{"formula": "Zn (P63/mmc, hcp)", "source": "measured", "Debye temperature [K]": 253}
{"formula": "Pr (from data near half the Debye temperature, calorimetric)", "source": "measured", "Debye temperature [K]": 120}
{"formula": "Ag (Debye function fit to specific heat, calorimetric)", "source": "measured", "Debye temperature [K]": 215}
{"formula": "C (Fd-3m, diamond, from measurements near half the Debye temperature)", "source": "measured", "Debye temperature [K]": 2200}
{"formula": "Si (from data near half the Debye temperature, calorimetric)", "source": "measured", "Debye temperature [K]": 635}
{"formula": "LiTi2O4 (spinel, calorimetric, 10 K)", "source": "measured", "Debye temperature [K]": 685}
{"formula": "Eu2CuO4 (I4/mmm, ceramic, T', Eu site only, not whole lattice; sintered 1000 C, for Eu)", "source": "measured", "Debye temperature [K]": 172}
{"formula": "H2O (hexagonal ice, from Hill average of single-crystal elastic constants, elastic, 200 K)", "source": "measured", "Debye temperature [K]": 303}
{"formula": "Mg2SiO4 (Pnma, forsterite, from slope of T^3 law plot, calorimetric)", "source": "measured", "Debye temperature [K]": 773}
{"formula": "Na (194.4 K)", "source": "measured", "Debye temperature [K]": 140}
{"formula": "Ti41.5Zr41.5Ni17 (icosahedral quasicrystal, elastic)", "source": "measured", "Debye temperature [K]": 325}
{"formula": "K (at T about half the Debye temperature, calorimetric)", "source": "measured", "Debye temperature [K]": 99}
{"formula": "Nd (double hcp (α), 298 K)", "source": "measured", "Debye temperature [K]": 148}
{"formula": "Nb0.8Ru0.2", "source": "measured", "Debye temperature [K]": 330}
{"formula": "RbF", "source": "measured", "Debye temperature [K]": 228}
{"formula": "Sr (Fm-3m, fcc)", "source": "measured", "Debye temperature [K]": 129}
{"formula": "SiO2 (P42/mnm, stishovite, 298 K)", "source": "measured", "Debye temperature [K]": 1150}
{"formula": "LaCl3 (from heat capacity below 20 K, uncertainty 8 K, calorimetric)", "source": "measured", "Debye temperature [K]": 119}
{"formula": "Na (mostly from very low temperature heat capacity, calorimetric)", "source": "measured", "Debye temperature [K]": 158}
{"formula": "BeO", "source": "measured", "Debye temperature [K]": 1170}
{"formula": "SN (polymeric (SN)x, calorimetric)", "source": "measured", "Debye temperature [K]": 170}
{"formula": "RbBr (Fm-3m, rock-salt, high-temperature limit, extrapolated from heat capacity, calorimetric)", "source": "measured", "Debye temperature [K]": 140}
{"formula": "CaF2", "source": "measured", "Debye temperature [K]": 513}
{"formula": "Fe", "source": "measured", "Debye temperature [K]": 474}
{"formula": "Bi (effective value at T near half the Debye temperature, calorimetric)", "source": "measured", "Debye temperature [K]": 120}
{"formula": "CdSe (P63mc, wurtzite)", "source": "measured", "Debye temperature [K]": 181}
{"formula": "Co2Sc (Fd-3m, MgCu2 type, extrapolated to 0 K, calorimetric)", "source": "measured", "Debye temperature [K]": 457}
{"formula": "Cu (Fm-3m, fcc, calorimetric, 0 K)", "source": "measured", "Debye temperature [K]": 342}
{"formula": "Al (fitted near half the Debye temperature, calorimetric)", "source": "measured", "Debye temperature [K]": 380}
{"formula": "V", "source": "measured", "Debye temperature [K]": 383}
{"formula": "CaF2 (Fm-3m, fluorite, Hill average of single-crystal constants, elastic, 298 K)", "source": "measured", "Debye temperature [K]": 509}
{"formula": "ZnSnAs2 (from data near 4 K)", "source": "measured", "Debye temperature [K]": 271}